{"formula": "TiO2 (film, spray-pyrolysed, lowest value on raising substrate temperature)", "source": "experimental", "optical gap [eV]": 3.43}
{"formula": "Bi1.95La1.05TiNbO9 (film)", "source": "experimental", "optical gap [eV]": 3.53}
{"formula": "Hf0.63Zr0.37O2 (film, monoclinic)", "source": "experimental", "optical gap [eV]": 5.7}
{"formula": "Mg0.38Zn0.62O (P63mc, film, wurtzite, direct, on quartz substrate, transmission, 298 K)", "source": "experimental", "optical gap [eV]": 4.1}
{"formula": "Ta2O5 (film, ion-beam sputtered, deposition run 9 of 9, ellipsometry and transmittance fit)", "source": "experimental", "optical gap [eV]": 3.89}
{"formula": "TiO2 (amorphous, film, indirect Tauc fit, sol-gel film as deposited, porous, Tauc plot)", "source": "experimental", "optical gap [eV]": 3.74}
{"formula": "V2O5 (film, RF sputtered at 5% O2 partial pressure)", "source": "experimental", "optical gap [eV]": 2.25}
{"formula": "C (amorphous, film, sp2-rich a-C, unhydrogenated, 400 W RF power, optical absorption)", "source": "experimental", "optical gap [eV]": 0.98}
{"formula": "CuI (film, direct, spray-deposited film 242 nm thick, optical transmittance)", "source": "experimental", "optical gap [eV]": 2.8}
{"formula": "Ba5Ta4O15 (undoped)", "source": "experimental", "optical gap [eV]": 4.06}
{"formula": "CuIn0.73Ga0.27Se2 (film, polycrystalline device absorber layer)", "source": "experimental", "optical gap [eV]": 1.16}
{"formula": "Fe2O3 (film, α (hematite), 2% Cr-doped, spray pyrolysis, start of Au-ion irradiation series)", "source": "experimental", "optical gap [eV]": 1.99}
{"formula": "Ga5Ge40Se55 (amorphous, film, as-evaporated film, about 228 nm thick, transmission)", "source": "experimental", "optical gap [eV]": 2.04}
{"formula": "Cd0.07Zn0.93O (film, trace of cadmium-rich phase, optical absorption, 298 K)", "source": "experimental", "optical gap [eV]": 3.0}
{"formula": "CdS (film, SILAR film, mainly hexagonal with some cubic phase, UV-visible spectrophotometry)", "source": "experimental", "optical gap [eV]": 2.39}
{"formula": "MoSe2 (direct, grown by vapour transport)", "source": "experimental", "optical gap [eV]": 1.6}
{"formula": "CdO (direct)", "source": "experimental", "optical gap [eV]": 2.5}
{"formula": "CdO (film, direct, chemical bath deposited, annealed at 473 K, Tauc plot)", "source": "experimental", "optical gap [eV]": 2.03}
{"formula": "BN (amorphous, film, CVD)", "source": "experimental", "optical gap [eV]": 5.9}
{"formula": "Fe2O3 (film, α, optical transmission)", "source": "experimental", "optical gap [eV]": 1.97}
{"formula": "CaSiN2 (Pbca, powder, orthorhombic)", "source": "experimental", "optical gap [eV]": 4.16}
{"formula": "TiO2 (I41/amd, film, anatase, doped with 1.94 at% Nb, annealed at 400 °C)", "source": "experimental", "optical gap [eV]": 3.15}
{"formula": "ZnO (film, direct, undoped, Tauc plot)", "source": "experimental", "optical gap [eV]": 3.3}
{"formula": "CsZnErSe3 ((001) face, orthorhombic)", "source": "experimental", "optical gap [eV]": 2.56}